Measured properties

Experiments find that KHF2 (tetragonal, 298 K) has a density of 2.4 g/cm³. Experiments find that Ag2S (P21/c, acanthite, calculated from X-ray cell) has a density of 7.3 g/cm³. Experiment gives Tb2(SO4)3(H2O)8 (monoclinic) a density of 3.1 g/cm³. Experiments find that U3Co7B2 (P63/mmc, Dy3Ni7B2 type) has a density of 13 g/cm³. Experiments find that Nd3S4 has a density of 5.9 g/cm³. Experiment gives VF2 (293 K) a density of 4 g/cm³. Experiments find that Ir (293 K) has a density of 23 g/cm³. Experiments find that CaF2 (Fm-3m, CaF2 type) has a density of 3.2 g/cm³.